Experimental results

Cs2Cd(SO4)2(H2O)6 (at 656 nm, monoclinic, middle principal value) by measurement -> refractive index 1.4976
BaCu3(VO4)2(OH)2 (C2/c, at 589 nm, vesignieite, greatest principal value) by measurement -> refractive index 2.133
ZrO2 (film, at 550 nm, reactive low voltage ion plated, arc current 40 A, O2 pressure 10e-4 mbar) by measurement -> refractive index 2.194
CsTi(SO4)2(H2O)12 (at 589 nm, alum) by measurement -> refractive index 1.4736
BaSO4 (Pnma, at 589 nm, barite, least principal value, 298 K) by measurement -> refractive index 1.637
Ca(UO2)2Si6O15(H2O)5 (P2/c, at 589 nm, haiweeite, Haiwee reservoir specimen, least principal value) by measurement -> refractive index 1.571
BaCu(Si2O5)2 (at 589 nm, least principal value) by measurement -> refractive index 1.593
CaAl2Si6O16(H2O)5 (at 589 nm, goosecreekite) by measurement -> refractive index 1.498
Al2(SO4)3(H2O)17 (at 589 nm, alunogen, greatest principal value) by measurement -> refractive index 1.483
Pt (at 431 nm) by measurement -> refractive index 1.47
SiO2 (amorphous, at 486.2 nm, fused quartz) by measurement -> refractive index 1.4632
Na4SnBe2Si6O16(OH)4 (at 589.3 nm, sorensenite, Kvanefjeld sample, least principal value) by measurement -> refractive index 1.576
CrPO4(H2O)6 (at 589 nm, greatest principal value) by measurement -> refractive index 1.599
CaSnSiO5 (at 589 nm, malayite, least principal value) by measurement -> refractive index 1.765
Ca3V8O22(H2O)15 (at 589 nm, sherwoodite, in the basal plane) by measurement -> refractive index 1.765
SiC (P63mc, at 589 nm, wurtzite, in the basal plane) by measurement -> refractive index 2.65
CuAl(SO4)2Cl(H2O)14 (P-1, at 589 nm, aubertite, middle principal value) by measurement -> refractive index 1.482
SiC (at 589.5 nm, 6H, in the basal plane, 300 K) by measurement -> refractive index 2.648
MgAlBO4 (at 589 nm, sinhalite, middle principal value) by measurement -> refractive index 1.699
NH4H2PO4 (in the basal plane) by measurement -> refractive index 1.53
SnO2 (at 671 nm, cassiterite, synthetic crystal, in the basal plane) by measurement -> refractive index 1.9846
MgAl2O4 (spinel, approximate, over main infrared transmission range) by measurement -> refractive index 1.7
Ni(OH)2 (P-3m1, at 589 nm, theophrastite, approximate, in the basal plane) by measurement -> refractive index 1.759
CaCO3 (at 589 nm, aragonite, middle principal value) by measurement -> refractive index 1.69
H2O (at 199600 nm, ice, 253 K) by measurement -> refractive index 1.8275
Al2(SO4)2(OH)2(H2O)9 (at 589 nm, lapparentite, greatest principal value) by measurement -> refractive index 1.484
CaNa2(SO4)2 (at 589 nm, glauberite, middle principal value) by measurement -> refractive index 1.532
K2Cd(CN)4 (at 671 nm) by measurement -> refractive index 1.415
BaAl2Si2O8 (at 535 nm, paracelsian, greatest principal value) by measurement -> refractive index 1.5901
Ca2B5O8(OH)2Cl (Cc, at 589 nm, hilgardite, greatest principal value) by measurement -> refractive index 1.664
AgBr (printed as n_e) by measurement -> refractive index 2.25
ZnSe (at 586 nm) by measurement -> refractive index 2.631